Laboratory data

Experiments find that Al (473 K) has a resistivity of 4.8 μΩ cm.
Experiment gives Ti (Im-3m, β, body-centered cubic, 1173 K) a resistivity of 158 μΩ cm.
Experiments find that Tl (ideal, residual resistivity subtracted, 150 K) has a resistivity of 7.5 μΩ cm.
Experiment gives Cu (annealed copper standard (100% IACS), 293 K) a resistivity of 1.7 μΩ cm.